Q: What heat of fusion has been measured for PbS?
A: 36.4 kJ/mol.